Te (from heat capacity at T near half the Debye temperature, calorimetric) | lab-measured | Debye temperature 130 K
Au (Fm-3m, fcc, calorimetric, 298 K) | lab-measured | Debye temperature 178 K
Ag (from low-temperature specific heat, calorimetric) | lab-measured | Debye temperature 225 K
Ag (low-temperature limit T to 0, calorimetric) | lab-measured | Debye temperature 225 K
TaS2 (powder, 1T, from T^3 term, counting one atom per formula unit, calorimetric) | lab-measured | Debye temperature 172 K
Pt (Debye fit near T/theta = 0.3, calorimetric) | lab-measured | Debye temperature 225 K
Ar (solid, fitted where Cv is about half the Dulong-Petit value, calorimetric) | lab-measured | Debye temperature 85 K
Cr | lab-measured | Debye temperature 430 K